composition, source, unit cell
"KIO3 (II (monoclinic), 434 K)", experimental, "a = 12.797 Å, b = 12.644 Å, c = 7.705 Å"
"C (hexagonal, 298 K)", experimental, "a = 8.948 Å, c = 14.08 Å"